Measured properties

Experiments find that Zr (hcp) has a unit cell of a = 3.22 Å, c = 5.2 Å.
Experiment gives Pb3(SeO4)(TeO3)2 (monoclinic) a unit cell of a = 16.09 Å, b = 11.74 Å, c = 6.08 Å.
Experiments find that CeMg3 has a unit cell of a = 7.39 Å.
Experiments find that TbCo2B2 (I4/mmm, 298 K) has a unit cell of a = 3.56 Å.
Experiment gives Sr1.98Al1.6Eu0.02Si1.4O6.6N0.4 (tetragonal) a unit cell of a = 7.82 Å, c = 5.26 Å.
Experiments find that Y2Fe17 (P63/mmc, Th2Ni17 type) has a unit cell of a = 8.47 Å, c = 8.3 Å.
Experiments find that NiO (Fm-3m, halite, 298 K) has a unit cell of a = 4.17 Å.
Experiment gives YCo3B2 (P6/mmm, 298 K) a unit cell of a = 5.04 Å.
Experiments find that Cs3Cr2I9 (P63/mmc, powder, form I) has a unit cell of a = 8.04 Å, c = 20.15 Å.
Experiments find that Ca1.5Mn0.5SiO3(OH)2 (poldervaartite) has a unit cell of a = 9.4 Å, b = 9.14 Å, c = 10.54 Å.
Experiment gives BaPt5 (P6/mmm, CaCu5 type, quenched high-temperature phase) a unit cell of a = 5.5 Å, c = 4.34 Å.
Experiments find that BN (P63mc, wurtzite, 298 K) has a unit cell of a = 2.56 Å, c = 4.21 Å.
Experiment gives PbAl3(AsO4)(SO4)(OH)6 (hidalgoite, rhombohedral) a unit cell of a = 7.11 Å.
Experiments find that Ho2Si2O7 (powder, type B (triclinic)) has a unit cell of a = 6.66 Å, b = 6.67 Å, c = 12.11 Å.
Experiments find that (PbS)1.12VS2 (monoclinic misfit layer, PbS sublattice) has a unit cell of a = 5.81 Å.
Experiment gives Al2Se3 (α, wurtzite type) a unit cell of a = 3.89 Å, c = 6.3 Å.
Experiment gives Zn3(AsO4)2(H2O)8 (köttigite) a unit cell of a = 10.24 Å, b = 13.4 Å, c = 4.76 Å.
Experiments find that ThIr (CrB type (Bf)) has a unit cell of a = 3.89 Å, b = 11.13 Å, c = 4.27 Å.
Experiment gives Fe0.46Pt0.54 (P4/mmm, film, L1_0, epitaxial (001) film on MgO, order parameter 0.89) a unit cell of a = 3.87 Å, c = 3.72 Å.
Experiment gives CeMg3 (Fm-3m, D0_3 (BiF3 type)) a unit cell of a = 7.44 Å.
Experiment gives Li2Ge7O15 (paraelectric orthorhombic, above Tc) a unit cell of a = 7.41 Å, b = 16.7 Å, c = 9.61 Å.
Experiment gives NiSe (P63/mmc, NiAs type) a unit cell of a = 3.7 Å, c = 5.3 Å.
Experiments find that Li0.62Ti0.32Fe2.03O4 (Fd-3m, powder, spinel, particle core, two-phase refinement) has a unit cell of a = 8.33 Å.
Experiment gives FeS2 (marcasite) a unit cell of a = 3.38 Å, b = 4.44 Å, c = 5.39 Å.
Experiment gives Gd2Fe17N2.4 (R-3m, Th2Zn17 type) a unit cell of a = 8.69 Å, c = 12.66 Å.
Experiments find that Cr13Fe7O30 (R-3c, film, Cr2O3 type, oxide scale grown on FeNiCrCoAl alloy at 900 C) has a unit cell of a = 4.99 Å, c = 13.65 Å.
Experiment gives Ni3(OH)6(H2O)2 (P-31m, α) a unit cell of a = 5.34 Å, c = 7.5 Å.
Experiment gives NaNbO3 (orthorhombic perovskite, cell with c quadrupled) a unit cell of a = 5.51 Å, b = 5.58 Å.
Experiments find that TbSb (Fm-3m, NaCl type) has a unit cell of a = 6.18 Å.
Experiment gives Ni0.5Zn0.5Al2O4 (Fd-3m, spinel) a unit cell of a = 8.07 Å.
Experiments find that Tl2Ba2Ca2Cu3O10 (Tl-2223) has a unit cell of a = 3.85 Å, c = 35.88 Å.
Experiments find that BaSnF4 (P4/nmm, tetragonal) has a unit cell of a = 4.36 Å, c = 11.29 Å.